Laboratory data

Measurements on NiP2 (monoclinic, NiP2 type, annealed at 700 C, with Ni5P4) yield a unit cell of b = 5.62 Å.